According to lab measurements, Zn(IO3)2 (powder, monoclinic) has a unit cell of a = 5.465 Å, b = 10.952 Å, c = 5.129 Å.